Measured properties

composition	heat capacity (lab-measured) [J/(mol K)]
PbF2 (alpha, 298.15 K)	72.26
KAlSi3O8 (orthoclase)	217.6
Fe0.592Ni0.408 (298 K)	28.9
Bi2O3 (298.15 K)	113.7
Li (mean over temperature range, 273 to 292 K)	24.3
PbCO3 (305 K)	89.5
Na2SO4(H2O)10 (solid)	622
U (orthorhombic, 298 K)	27.9
Na (β, 298 K)	28.2
KAlSiO4 (kaliophilite, 298 K)	119.8
Yb (column labelled Cv in source, 298 K)	26.7
HfO2 (293 K)	67.5
CsBr (298 K)	51.8
Au2P3 (C2/m, 298 K)	119.6
TiO2 (rutile, 293 K)	54.3
Mo (293 K)	23.66
Ba3(AsO4)2 (298.15 K)	257.21
Al2O3 (ceramic, 300 K)	79.4
Re (293 to 373 K)	25.5
La (mean value, about room temperature to 100 C)	26.2
SiO2 (amorphous, flame fused quartz (Type II))	46.2
Au (273 K)	24.74
CoSb (290 to 373 K)	51.2
Al2O3 (R-3c, α, corundum, 298 K)	79.04